[measured] Pd: Young's modulus = 110 GPa